Some typical values of the band gap are 4.3 eV for KGd(WO4)2 and 1.8 eV for K2Ag2SnSe4.